Laboratory data

U6O17(H2O)10 (at 589 nm, ianthinite, greatest principal value) by measurement -> refractive index 1.93
Al (film, at 650 nm, evaporated) by measurement -> refractive index 1.3